Reported measurements

| formula | optical gap [eV], experimental |
|---|---|
| Al0.83In0.17N (film, approximate, lattice-matched to GaN, on GaN/sapphire, reflectance interference fringe edge) | 4.3 |
| Si (1.7e+18 carriers per cm³, indirect, n-type, heavily As-doped, linear extrapolation of square root of absorption, optical absorption extrapolation, 298 K) | 1.04 |
| Ti0.993V0.007O2 (I41/amd, powder, anatase, 0.7 at% V-doped, nominal, UV-Vis diffuse reflectance) | 3.03 |
| SnO2 (film, tetragonal, direct allowed, 2 wt% Al-doped, nanocrystalline, 4.2 nm crystallites, optical absorption, 298 K) | 4.04 |